As measured, Ag2F (conductivity, along metallic layers, in the basal plane, 295 K) is found to have a resistivity of 90.9 μΩ cm.
As measured, Al is found to have a resistivity of 2.883 μΩ cm.
Gd (293 K) was studied experimentally, and its resistivity equals 134.2 μΩ cm.
Sn (I41/amd, white tin, 293 K) was studied experimentally, and its resistivity equals 12.8 μΩ cm.